Experimental results

## SiO2 (P41212, low-cristobalite, to monoclinic phase, approximate)
Lab-measured results
transition pressure: 1.5 GPa

## Sc (to tetragonal structure, approximate)
Lab-measured results
transition pressure: 20 GPa

## Ho2O3 (Ia-3, cubic C-type, to monoclinic B-type, on compression)
Lab-measured results
transition pressure: 9.5 GPa

## TlNO3 (II, to phase III, 398.5 K)
Lab-measured results
transition pressure: 0.785 GPa

## Si (Fd-3m, diamond cubic, to metallic beta-Sn (Si-II), on loading, approximate)
Lab-measured results
transition pressure: 11 GPa

## Bi (Bi-III (tetragonal incommensurate host-guest), to Bi-V, cI2-W type (bcc), 298 K)
Lab-measured results
transition pressure: 8.5 GPa

## CdGeAs2 (I-42d, chalcopyrite, onset on compression, to metallic high-pressure phase, structure not stated; p-type, 298 K)
Lab-measured results
transition pressure: 5.3 GPa

## Lu (P63/mmc, hcp, to 9R)
Lab-measured results
transition pressure: 18 GPa

## MgSO4(H2O)7 (epsomite, only transition found up to 2 GPa, 298 K)
Lab-measured results
transition pressure: 0.6 GPa

## NaClO4 (I, to II, 423 K)
Lab-measured results
transition pressure: 2.77 GPa

## CaCO3 (P21/c, calcite-II, to calcite-III, approximate)
Lab-measured results
transition pressure: 2.2 GPa

## Fe0.8Mn0.1Cd0.05In0.05PSe3 (R-3, to quasi-isostructural collapsed phase, nominal composition)
Lab-measured results
transition pressure: 12 GPa

## CaF2 (Fm-3m, fluorite, to α-PbCl2-type (Pnma))
Lab-measured results
transition pressure: 9 GPa

## TlNO3 (I, to phase II, 473.9 K)
Lab-measured results
transition pressure: 0.6865 GPa

## CaCO3 (calcite-III, to a distorted modification of calcite-III, approximate, on compression with hysteresis)
Lab-measured results
transition pressure: 25 GPa

## MnO (Fm-3m, B1, to metallic high-pressure phase of undetermined structure, under shock at about 1000 C)
Lab-measured results
transition pressure: 90 GPa

## SiO2 (quartz, to coesite, 1300 K)
Lab-measured results
transition pressure: 3.12 GPa

## Ho2O3 (C-type cubic, to B-type monoclinic)
Lab-measured results
transition pressure: 8.9 GPa

## S (final structure not stated; possible laser influence)
Lab-measured results
transition pressure: 5.2 GPa

## CdTe (F-43m, zincblende, to cinnabar structure, pressure increase)
Lab-measured results
transition pressure: 3.4 GPa

## CaSi2 (rhombohedral (phase I), to trigonal phase III, approximate)
Lab-measured results
transition pressure: 10 GPa

## NiI2 (insulator-to-metal transition with loss of antiferromagnetism, approximate)
Lab-measured results
transition pressure: 17 GPa

## CdAl2S4 (tetragonal, to disordered NaCl-type)
Lab-measured results
transition pressure: 10.3 GPa

## La (298 K)
Lab-measured results
transition pressure: 2.2918 GPa

## Pb3(P0.2As0.8O4)2 (monoclinic palmierite-type, to rhombohedral)
Lab-measured results
transition pressure: 1 GPa

## FeF2 (P42/mnm, rutile, to distorted fluorite structure, approximate, 298 K)
Lab-measured results
transition pressure: 4.5 GPa

## Hf (omega, to Hf(III), possibly cubic)
Lab-measured results
transition pressure: 71 GPa

## KF (Fm-3m, NaCl type, to CsCl type)
Lab-measured results
transition pressure: 4 GPa

## AgI (between modifications II and III, 303 K)
Lab-measured results
transition pressure: 0.2942 GPa

## Rb (Rb III, to Rb IV (unidentified structure), 298 K)
Lab-measured results
transition pressure: 16 GPa

## H2O (ice VIII, to proton-symmetrised ice X, approximate, 100 K)
Lab-measured results
transition pressure: 60 GPa

## GeO2 (P42/mnm, rutile, to CaCl2 type)
Lab-measured results
transition pressure: 26.7 GPa